Experimental results

Co2FeSi (Fm-3m, L21) | measured | melting point 1520 K
Au (IPTS-68 scale, freezing point at 1 atm) | measured | melting point 1337.6 K
MnSiO3 (triclinic) | measured | melting point 1543 K
AgCl | measured | melting point 726 K